Experimental results

When LaNi5 (P6/mmm, CaCu5 type) is measured, the unit cell is a = 5.02 Å, c = 3.98 Å.

When Mg2MnO2(BO3) (fredrikssonite) is measured, the unit cell is a = 9.18 Å, b = 12.55 Å, c = 2.95 Å.

Researchers measured Ca2Ni(PO4)2(H2O)2 (cassidyite) and found that its unit cell is a = 5.71 Å, c = 5.41 Å.

When Cu2SiS3 (orthorhombic, high-temperature modification) is measured, the unit cell is c = 6.05 Å.

When Na7Np6F31 (R-3) is measured, the unit cell is c = 9.79 Å.

Researchers measured Ca4Sm6(SiO4)6(OH)2 (P63/m, apatite) and found that its unit cell is a = 9.5 Å, c = 6.94 Å.

Researchers measured CuPrS2 (monoclinic, unique axis c) and found that its unit cell is a = 6.42 Å, b = 6.86 Å, c = 7.21 Å.

Researchers measured Te and found that its unit cell is a = 4.46 Å, c = 5.92 Å.

Researchers measured RbCa2Ta3O10 (Dion-Jacobson) and found that its unit cell is a = 3.86 Å, c = 15.04 Å.

Researchers measured Al3Si3N5O3 (β) and found that its unit cell is a = 7.68 Å.

Researchers measured CaTiO3 (orthorhombic perovskite, low-temperature form, below 600 C) and found that its unit cell is a = 5.37 Å, b = 7.64 Å, c = 5.44 Å.

Researchers measured Zn3(PO4)2(H2O)4 (orthorhombic, 298 K) and found that its unit cell is a = 10.64 Å, b = 18.36 Å, c = 5.04 Å.

Researchers measured Mg5Ba(PO4)4(H2O)8 (rimkorolgite) and found that its unit cell is a = 12.83 Å, b = 8.34 Å, c = 18.31 Å.

Researchers measured UFe1.23Co0.77 (Fd-3m, MgCu2 type) and found that its unit cell is a = 7.02 Å.

When AgBr (Fm-3m, NaCl structure) is measured, the unit cell is a = 5.76 Å.

When ZrSiO4 (I41/amd, zircon) is measured, the unit cell is a = 6.6 Å, c = 5.98 Å.